[experimental] TiSi2 (Fddd, C54): density = 4 g/cm³